Laboratory data

Experiments find that Zr has a melting point of 1868 °C. Experiment gives SO3 a melting point of 62.2 °C. Experiment gives Gd2O3 (Ia-3) a melting point of 2330 °C. Experiments find that SmZn (congruent) has a melting point of 960 °C.